compound	pressure derivative of the bulk modulus (experimental)
CdTe (6-coordinate, high-pressure phase)	5.1
LiCl	3.4
MgSiO3 (perovskite, adiabatic)	3.9
Cu	5.5